Reported measurements

composition	Pockels coefficient (experimental) [pm/V]
NH4H2AsO4 (r63)	9.2
LiNbO3 (at 633 nm, r22, unclamped)	7
LiNbO3 (at 633 nm, r22, unclamped, absolute value, congruent, 2 mol% ZrO2, 298 K)	5.2
CdS (P63mc, at 633 nm, wurtzite, r33, clamped)	2.4
GaAs (r41, clamped, sign not determined)	1.5
CuBr (at 525 nm, zincblende, r41, unclamped)	0.85
HIO3 (at 633 nm, α, r41, unclamped)	6.6
LiTaO3 (R3c, at 633 nm, lithium niobate type, r51, clamped)	20
KH2PO4 (at 3390 nm, r63)	9.7
LiNbO3 (effective rc = r33-(n1/n3)^3 r13, unclamped)	18
Ca2Nb2O7 (at 632.8 nm, monoclinic, r22, clamped)	25
SiO2 (at 630 nm, quartz, r11, clamped)	0.29
BaTiO3 (at 500 nm, r42)	1640
CdTe (at 23350 nm, r41)	5.47
LiNbO3 (at 633 nm, r13, clamped)	8.6
LiNbO3 (effective linear coefficient r_c)	19.9
SrS2O6(H2O)4 (trigonal, r11)	0.1
LiTaO3 (at 633 nm, r33, clamped, 50-86 MHz)	30.3
GaAs (F-43m, at 1064 nm, zincblende, r41, clamped)	-1.33
HIO3 (at 633 nm, α, r63, unclamped)	6
LiTaO3 (at 3390 nm, r33)	27
Bi12SiO20 (at 633 nm, cubic, point group 23, r41)	5
LiTaO3 (R3c, at 633 nm, r33)	30
RbTiOAsO4 (at 632.8 nm, r13, unclamped, 298 K)	13.5
ZnTe (at 590 nm, r41)	4.2
LiTaO3 (trigonal, r33)	30.3
ZnSe (r41)	2
HIO3 (at 630 nm, α, r63, 298 K)	6
GaAs (r41, unclamped)	-1.5
CdTe (at 10600 nm, r41, unclamped (low frequency))	6.8
BaTiO3 (tetragonal, effective rc, clamped)	23
PbTiO3 (at 633 nm, tetragonal 4mm, r13, clamped (high frequency))	13.8